Reported measurements

Experiments find that HgS (fourfold-coordinated form, for Hg-S) has a bond length of 2.53 Å.